BP (F-43m, sphalerite, 300 K) by measurement -> density 2.89 g/cm³
InAsO4(H2O)2 (yanomamite, orthorhombic, calculated from X-ray cell) by measurement -> density 3.876 g/cm³
CsI (Pm-3m, CsCl type, Tl-doped) by measurement -> density 4.53 g/cm³
Nb5Si3 (I4/mcm, β, W5Si3 type) by measurement -> density 7.15 g/cm³
Rh (cubic) by measurement -> density 12.5 g/cm³
Cu (specific gravity at 60/60 F) by measurement -> density 8.92 g/cm³
Cs13In6Nb2As10 (triclinic, calculated from X-ray cell) by measurement -> density 4.874 g/cm³
ZnSO4(H2O)1 (288 K) by measurement -> density 3.28 g/cm³